When U (α, chemical diffusion, for H, 663 to 903 K) is measured, the activation energy of diffusion is 11 kcal/mol.
When Ti (Im-3m, β, for Ti, 1173 to 1853 K) is measured, the activation energy of diffusion is 36 kcal/mol.
Researchers measured Cu3Au (polycrystal, for Co, 923 to 1173 K) and found that its activation energy of diffusion is 46 kcal/mol.
When SiO2 (amorphous, silica glass, fitted as D = D0 T exp(-Q/RT), for Ne, 467 to 730 K) is measured, the activation energy of diffusion is 9.5 kcal/mol.
When V (Im-3m, bcc, non-Arrhenius overall; lower of two activation energies, for V) is measured, the activation energy of diffusion is 72 kcal/mol.
When H2O (ice, for H2O) is measured, the activation energy of diffusion is 14 kcal/mol.
Researchers measured U (polycrystal, gamma, for U, 1073 to 1343 K) and found that its activation energy of diffusion is 28 kcal/mol.
When Cu0.5Ni0.5 (film, interdiffusion, composition-modulated Cu/Ni foil, for Cu-Ni) is measured, the activation energy of diffusion is 64 kcal/mol.
When CoCr2O4 (for Co, 1273 to 1673 K) is measured, the activation energy of diffusion is 90 kcal/mol.
Researchers measured Pt (polycrystal, for Cu, 1371 to 1648 K) and found that its activation energy of diffusion is 60 kcal/mol.
When Fe0.953Si0.047 (polycrystal, for Fe, 1073 to 1573 K) is measured, the activation energy of diffusion is 56 kcal/mol.
When Nb0.9Ta0.1 (chemical interdiffusion, for Nb, 2273 to 2653 K) is measured, the activation energy of diffusion is 82 kcal/mol.
When Ge (for Ge, 1004 to 1189 K) is measured, the activation energy of diffusion is 69 kcal/mol.
When Ti (Im-3m, polycrystal, β, higher-energy term of two listed, for Nb, 1273 to 1873 K) is measured, the activation energy of diffusion is 73 kcal/mol.
Researchers measured Ti (polycrystal, β, first of two Arrhenius terms, for Ni, 1198 to 1873 K) and found that its activation energy of diffusion is 30 kcal/mol.
When Pb (self-diffusion, for Pb, 379 to 597 K) is measured, the activation energy of diffusion is 28 kcal/mol.
Researchers measured Ti0.8Mo0.2 (polycrystal, for U, 1173 to 1673 K) and found that its activation energy of diffusion is 65 kcal/mol.
When Zr (Im-3m, polycrystal, β, first of two Arrhenius terms listed, for Mo, 1173 to 1908 K) is measured, the activation energy of diffusion is 35 kcal/mol.
Researchers measured Cr0.111Ni0.889 (for Cr) and found that its activation energy of diffusion is 66 kcal/mol.
Researchers measured Au (interdiffusion, 0-8.77 at.% Ag, for Ag, 1079 to 1290 K) and found that its activation energy of diffusion is 37 kcal/mol.
Researchers measured Ag0.982Cu0.018 (tracer diffusion in homogeneous alloy; percentages taken as atomic, for Ag, 973 to 1123 K) and found that its activation energy of diffusion is 45 kcal/mol.
When Th (polycrystal, α, for Pa, 963 to 1183 K) is measured, the activation energy of diffusion is 75 kcal/mol.
Researchers measured Hf (polycrystal, β, 97.9% purity, for Hf, 2068 to 2268 K) and found that its activation energy of diffusion is 39 kcal/mol.
Researchers measured Ni (for Ni, 1369 to 1668 K) and found that its activation energy of diffusion is 68 kcal/mol.
When Ag0.987Pb0.013 (for Ag, 923 to 1123 K) is measured, the activation energy of diffusion is 44 kcal/mol.
When KAl2(AlSi3O10)(OH)2 (muscovite, hydrothermal, infinite cylinder model, re-evaluation of same data, for Ar, 873 to 973 K) is measured, the activation energy of diffusion is 43 kcal/mol.
Researchers measured V (polycrystal, for O, 343 to 463 K) and found that its activation energy of diffusion is 29 kcal/mol.
When Co (polycrystal, for Co, 1288 to 1573 K) is measured, the activation energy of diffusion is 65 kcal/mol.
When U (Im-3m, γ (bcc), high-temperature linear part of Arrhenius plot, for Mn) is measured, the activation energy of diffusion is 14 kcal/mol.
Researchers measured Mg (chemical diffusion, for La, 813 to 871 K) and found that its activation energy of diffusion is 24 kcal/mol.
Researchers measured ThO2 (for Rn, 1373 to 1773 K) and found that its activation energy of diffusion is 51 kcal/mol.
When Cr0.049Ni0.951 (polycrystal, for Ni, 1223 to 1523 K) is measured, the activation energy of diffusion is 60 kcal/mol.